Reported measurements

In the laboratory, LiNbO3 (at 633 nm, trigonal (3m), in the basal plane) shows a refractive index of 2.287. According to lab measurements, SiO2 (at 589 nm, cristobalite, greatest principal value) has a refractive index of 1.487. In the laboratory, GaP (F-43m, sphalerite, average between LO phonon and gap (n infinity), 298 K) shows a refractive index of 3.02. In the laboratory, SrS2O6(H2O)4 (at 589 nm, hexagonal, in the basal plane) shows a refractive index of 1.5296.